Measured properties

Researchers measured Fe (99.99%, annealed, 200 K) and found that its thermal conductivity is 88 W/(m K).

Researchers measured MgO (373 K) and found that its thermal conductivity is 29.3 W/(m K).

Researchers measured Al6Si2O13 (Pbam, mullite, 1673 K) and found that its thermal conductivity is 3.48 W/(m K).

When SiO2 (quartz, along c, 298 K) is measured, the thermal conductivity is 12.1 W/(m K).

When LiCaAlF6 (P-31c, lightly Cr-doped, along a) is measured, the thermal conductivity is 4.58 W/(m K).

When Al6Si2O13 (mullite, 773 K) is measured, the thermal conductivity is 4 W/(m K).

Researchers measured BeO (ceramic, α, ~99% BeO, 3.008 g/cm3, 373 K) and found that its thermal conductivity is 142 W/(m K).

Researchers measured TiO2 (typical value, 873.2 K) and found that its thermal conductivity is 3.7 W/(m K).

When Pb0.98In0.02Te (film, n-type, polycrystalline film, total, 300 K) is measured, the thermal conductivity is 1.4 W/(m K).

When Ni (mean over 0 to 100 C, 273 to 373 K) is measured, the thermal conductivity is 88.5 W/(m K).

Researchers measured Au (99.999% pure, 83 K) and found that its thermal conductivity is 327.97 W/(m K).

Researchers measured CaF2 (293 K) and found that its thermal conductivity is 8 W/(m K).

Researchers measured C (graphite, along c, 100 K) and found that its thermal conductivity is 16.8 W/(m K).

When UO2 (unirradiated, 811 K) is measured, the thermal conductivity is 3.81 W/(m K).

Researchers measured NaCl (polycrystal, pressed at 8,000 atm, 273 K) and found that its thermal conductivity is 7.1 W/(m K).

When NaCl (373 K) is measured, the thermal conductivity is 5.4 W/(m K).

Researchers measured Ga2O3 (β, floating-zone grown, along [010]) and found that its thermal conductivity is 29 W/(m K).

Researchers measured SiC (ceramic, α, pressureless sintered, 0.4 wt% B and 0.5 wt% C additives, about 2% porosity, 293 K) and found that its thermal conductivity is 110 W/(m K).

When LiNbO3 is measured, the thermal conductivity is 4.6 W/(m K).

Researchers measured Ru (polycrystal, 973.2 K) and found that its thermal conductivity is 98 W/(m K).

Researchers measured Bi2Te3 (p-type, 291 K) and found that its thermal conductivity is 2 W/(m K).

When Cu1.6Bi4.8S8 (lattice part, n-type, 736 K) is measured, the thermal conductivity is 0.44 W/(m K).

When AlN (ceramic, highest of five grades, 298 K) is measured, the thermal conductivity is 270 W/(m K).

When TiO2 (ceramic, sintered, density 4.0 g/cm3) is measured, the thermal conductivity is 11.7 W/(m K).

Researchers measured Er (293 K) and found that its thermal conductivity is 14.5 W/(m K).

When NaCl (77 K) is measured, the thermal conductivity is 29 W/(m K).

Researchers measured Al2O3 (ceramic, α, 99.5% alumina, commercial sintered ceramic, 773 K) and found that its thermal conductivity is 11 W/(m K).

When SiO2 (amorphous, film, thermally grown) is measured, the thermal conductivity is 1.4 W/(m K).

Researchers measured Cr (1033 K) and found that its thermal conductivity is 67.4 W/(m K).

When TaN is measured, the thermal conductivity is 10 W/(m K).

Researchers measured Fe (commercial ingot iron, 298 K) and found that its thermal conductivity is 66 W/(m K).

Researchers measured PbTe (lattice part, n-type and p-type) and found that its thermal conductivity is 2 W/(m K).